Measured properties

composition & method & activation energy of diffusion [eV] \\
\hline
CoO (oxygen pressure 0.21 atm, for O, 1423 to 1773 K) & experiment & 4.2 \\
CdS (for Cd) & experiment & 2 \\
Fe (γ, approximate, consensus of several measurements, for H) & experiment & 0.5 \\
Ge (for Ge) & experiment & 3.1 \\